Experimental results

- KAl2(AlSi3O10)(OH)2 (muscovite, specific gravity of mineral): density (measured) 2.8 g/cm³
- HfSi: density (measured) 10.27 g/cm³